Measured properties

| compound | activation energy of diffusion [kcal/mol], measured |
|---|---|
| Pb (2 at% Sn, for Sn, 518 to 558 K) | 26 |
| Ti (Im-3m, β (bcc), low-temperature range of non-Arrhenius data, for Nb, 1173 to 1523 K) | 35 |
| Fe (α, for C) | 19 |
| GaAs (for Zn) | 57 |
| Ag (for Sn, 893 to 1073 K) | 38 |
| Cu (for Ni, 1015 to 1349 K) | 56 |
| Au (polycrystal, for Au, 973 to 1173 K) | 42 |
| Ti (Im-3m, bcc, iodide Ti, purity >99.9%, for Cr, 1199 to 1466 K) | 38 |
| UO2 (self-diffusion, hyperstoichiometric UO2+x, 0.03 < x < 0.20, independent of x, for U) | 85 |
| Al (Fm-3m, fcc, 5.5-11.0 at.% Mg, for Mg, 668 to 850 K) | 29 |
| Se (polycrystal, for Fe, 313 to 373 K) | 8.9 |
| Nb (polycrystal, for P, 1573 to 2073 K) | 52 |